By experiment, one obtains for Zr (I) a melting point of 2120 K.
Measurements on W (Im-3m, bcc) yield a melting point of 3680 K.
Measurements on AgGaSe2 yield a melting point of 1120 K.
Measurements on BaF2 yield a melting point of 1640 K.
By experiment, one obtains for TiNi (approximate, near-equiatomic alloy) a melting point of 1570 K.
Measurements on NaClO3 (cubic) yield a melting point of 535 K.
By experiment, one obtains for KCaCl3 a melting point of 1010 K.
By experiment, one obtains for Pd (triple point) a melting point of 1820 K.
Measurements on CsBeCl3 (incongruent) yield a melting point of 575 K.
By experiment, one obtains for EuO (Fm-3m) a melting point of 2240 K.
By experiment, one obtains for Ni2Si a melting point of 1560 K.
Measurements on CdIn2Se4 (P-42m, α, melting or solidus temperature) yield a melting point of 1190 K.
Measurements on MoO3 yield a melting point of 1070 K.
Measurements on POFCl2 yield a melting point of 193 K.
Measurements on CdBr2 (hexagonal) yield a melting point of 841 K.
Measurements on Pu2O3 (β (A), La2O3 type hexagonal) yield a melting point of 2360 K.
Measurements on Be3N2 (solid-liquid boundary of heat capacity table) yield a melting point of 2470 K.
By experiment, one obtains for AlPO4 a melting point of 2270 K.
Measurements on NH3 (solid, approximate value) yield a melting point of 196 K.
By experiment, one obtains for CuO a melting point of 1600 K.
By experiment, one obtains for ZnBr2 (R-3m, CdCl2 type) a melting point of 675 K.
Measurements on CeIn3 (fcc) yield a melting point of 1420 K.
Measurements on K2W6O19 (incongruent) yield a melting point of 1240 K.
Measurements on Ca4Ti3O10 yield a melting point of 2030 K.